Values from experiment

Experiments find that Br (solid, 0 K) has a cohesive energy of 1.16 eV per atom. Experiment gives I (enthalpy of atomization at 298 K, 298 K) a cohesive energy of 1.11 eV per atom. Experiments find that Ta (sublimation heat at 300 K, 300 K) has a cohesive energy of 8.1 eV per atom. Experiment gives Al (heat of sublimation) a cohesive energy of 3.33 eV per atom. Experiments find that Ar (solid, latent heat of vaporization of solid at 0 K, 0 K) has a cohesive energy of 0.08022 eV per atom. Experiments find that BN has a cohesive energy of 6.68 eV per atom. Experiments find that Rh has a cohesive energy of 5.78 eV per atom. Experiments find that Rb (standard sublimation enthalpy) has a cohesive energy of 0.84 eV per atom. Experiment gives Re (tabulated as surface binding energy, taken equal to cohesive energy) a cohesive energy of 8.03 eV per atom. Experiment gives Cr (Im-3m, bcc, sublimation enthalpy at 298 K, 298 K) a cohesive energy of 4.04 eV per atom. Experiments find that U (orthorhombic) has a cohesive energy of 5.4 eV per atom. Experiments find that CdTe has a cohesive energy of 2.06 eV per atom. Experiments find that MoSe2 has a cohesive energy of 4.55 eV per atom. Experiment gives CoS a cohesive energy of 4.1 eV per atom. Experiment gives Bi2Se3 a cohesive energy of 2.62 eV per atom. Experiment gives Se (hexagonal) a cohesive energy of 2.25 eV per atom.